As measured, PtSb2 (thermal gap, resistivity) is found to have a band gap of 0.11 eV.

CdF2 (approximate, undoped) was studied experimentally, and its band gap equals 8.0 eV.

In0.02Ga0.98N (film, n-type, on sapphire, photoluminescence and X-ray diffraction, 298 K) was studied experimentally, and its band gap equals 3.3 eV.

As measured, Pb2As2S5 (polycrystal) is found to have a band gap of 1.64 eV.

GaP (F-43m, zincblende, indirect, X valley, 300 K) was studied experimentally, and its band gap equals 2.24 eV.

SrS (indirect, X-Γ, 2 K) was studied experimentally, and its band gap equals 4.32 eV.

CsBa2SnS4Cl (α, monoclinic) was studied experimentally, and its band gap equals 2.6 eV.

As measured, Rb2Ag2GeSe4 (orthorhombic) is found to have a band gap of 1.83 eV.